Values from experiment

By experiment, one obtains for SrTiO3 (18O-enriched; ordinary SrTiO3 stays paraelectric) a ferroelectric Curie temperature of 25 K.